Laboratory data

According to lab measurements, Na3AlF6 (cryolite, monoclinic) has a monoclinic angle β of 90 °.
According to lab measurements, Ca2B6O11(H2O)5 (colemanite) has a monoclinic angle β of 110 °.
In the laboratory, Ga (β) shows a monoclinic angle β of 92 °.
According to lab measurements, CuAg7HgPb7Sb24S48 (andreadiniite) has a monoclinic angle β of 90 °.